{"formula": "Ba2.62Pb1.38Sb4S10 (monoclinic, congruent)", "source": "measured", "melting point [°C]": 749}
{"formula": "Zn(NO3)2(H2O)4 (congruent, hydrate)", "source": "measured", "melting point [°C]": 46}